Measured properties

## La
Measured results
heat of fusion: 1.5 kcal/mol

## Y
Measured results
heat of fusion: 2.732 kcal/mol

## TaCl5
Measured results
heat of fusion: 7.4 kcal/mol

## B10H14
Measured results
heat of fusion: 5.25 kcal/mol